Values from experiment

formula, source, formation enthalpy [kJ/mol]
Na3As (298.15 K), measured, -205.02
Na4P2O7 (298 K), measured, -3188